The band gap of MnAl3 is 0 eV, as it is metallic. AlSb's band gap is about 1.6 eV.